Reported measurements

[measured] MgO (298 K): standard entropy = 27.41 J/(mol K)
[measured] LaN (cubic, 298 K): standard entropy = 60.5 J/(mol K)